Reported measurements

composition & method & melting point [°C] \\
\hline
CaTiSiO5 (sphene) & experiment & 1397 \\
CoSb3 & experiment & 858 \\
Cu3SbS3 & experiment & 607 \\
K2S2 & experiment & 470 \\
Er2SnTe4 (incongruent) & experiment & 820 \\
Np (γ) & experiment & 637 \\
Ag (fcc) & experiment & 960.8 \\
PCl4F (sublimes at 175 C) & experiment & 177 \\
FeBe5 & experiment & 1370 \\
Ca4Al2Fe2O10 (celite) & experiment & 1420 \\
ThCl4 & experiment & 771 \\
Sr (β, bcc) & experiment & 769 \\
NaClO3 (melt decomposes) & experiment & 248 \\
RbFe(SO4)2(H2O)12 & experiment & 48.53 \\
PI3 & experiment & 60 \\
LaMnO3 (approximate value) & experiment & 1880 \\